Laboratory data

- Sr5BiTi3Nb7O30 (tungsten-bronze type, ferroelectricity marked uncertain): ferroelectric Curie temperature (experimental) 10 °C